What is the gap of SrPd₂Sb₂? It has none, as it is a metal. SrSn(PO₄)₂ is a wide-gap material with a gap of around 3.76 eV.